{"formula": "Zn (P63/mmc, hcp, for Zn, along c, 554 K)", "source": "measured", "diffusion coefficient [cm²/s]": 2.5e-10}
{"formula": "Au (at 0.90 of melting temperature, for Au)", "source": "measured", "diffusion coefficient [cm²/s]": 2e-09}
{"formula": "Al2O3 (amorphous, film, effective value, Zn-implanted amorphous layer, 6e16 Zn/cm2, for Zn, 1173 K)", "source": "measured", "diffusion coefficient [cm²/s]": 5.3e-15}
{"formula": "MgO (ceramic, lattice diffusion, doped 5.30 cation% Fe, pO2 ~1e5 Pa, for Mg, 1623 K)", "source": "measured", "diffusion coefficient [cm²/s]": 1.5e-11}